Reported measurements

composition, source, ordered moment [μB]
"PrNiSi2 (Cmcm, CeNiSi2 type, for Pr)", lab-measured, 3.09
"Pr2Fe14B (P42/mnm, 4c site, for Fe, 77 K)", lab-measured, 1.7
TbCu2Si2 (for Tb), lab-measured, 8.5
"DyCoSn (Pnma, TiNiSi type, for Dy)", lab-measured, 5.6
"La0.5Ca0.5MnO3 (Pnma, kinetically arrested ferromagnetic phase, field-cooled in 7 T, for Mn, 9 K)", lab-measured, 4.16
"Er (P63/mmc, hcp, screw component of conical structure, below 20 K, for Er, in the basal plane)", lab-measured, 4.3
"La2CuO4 (orthorhombic, as-grown, oxygen content not fixed, TN 70 K, for Cu)", lab-measured, 0.17
"Nd0.55Y0.45MnO3 (b component amplitude of incommensurate cycloid, for Mn, along b, 2 K)", lab-measured, 2.8
"FePd3 (ordered, for Fe, 300 K)", lab-measured, 2.37
"La0.95Ca0.05MnO3 (antiferromagnetic component of canted structure, Pnma setting, for Mn, along a, 4.2 K)", lab-measured, 3.4
"CuFeS2 (I-42d, chalcopyrite, for Fe)", lab-measured, 3.9
"RbFeBr3 (P63cm, powder, triangular model, equal moments on all Fe, for Fe, 4.5 K)", lab-measured, 1.6
"Fe0.9Ni0.1 (polycrystal, disordered, for Fe, 298 K)", lab-measured, 2.41
TmRh2Si2 (for Tm), lab-measured, 4.2
"NaMnF4 (powder, for Mn, 4 K)", lab-measured, 3.52
"ZnV2O4 (I41/amd, tetragonally distorted spinel, for V, along c)", lab-measured, 0.65